Measured properties

Experiments find that YBa2Cu4O8 (ceramic) has a superconducting temperature of 80.2 K.
Experiments find that Lu1.2Mo6Se8 (Chevrel phase, rhombohedral) has a superconducting temperature of 6.2 K.
Experiment gives Nb0.4Re0.6 (I-43m, A12) a superconducting temperature of 2.36 K.
Experiments find that Tl2Ba2Ca2Cu3O10 (Tl-2223, optimally doped, nominal oxygen content) has a superconducting temperature of 125 K.
Experiment gives TaS2 (P63/mmc, 2H) a superconducting temperature of 0.6 K.
Experiments find that Ce0.9La0.1CoIn5 (onset, nominal La concentration, zero field) has a superconducting temperature of 1.3 K.
Experiment gives Sn (bulk) a superconducting temperature of 3.7 K.
Experiment gives HfMoNbTiZr (polycrystal, as-cast, onset of ZFC-FC difference) a superconducting temperature of 4.8 K.
Experiments find that TbMo6S8 has a superconducting temperature of 1.5 K.
Experiments find that Ag7BF4O8 has a superconducting temperature of 0.15 K.
Experiment gives YBa2Cu3O7 (film, zero resistance, single-crystal sputtered film on (110) SrTiO3) a superconducting temperature of 84 K.
Experiment gives NbB a superconducting temperature of 8.25 K.
Experiments find that Fe0.1Zr0.9 (A3) has a superconducting temperature of 1 K.
Experiment gives Tl2Ba2CaCu2O8 (Tl2212, body-centred tetragonal, maximum Tc of the compound) a superconducting temperature of 108 K.
Experiments find that Tl2Ba2Ca3Cu4O12 has a superconducting temperature of 115 K.
Experiments find that Nb3Rh (Pm-3n, A15) has a superconducting temperature of 2.6 K.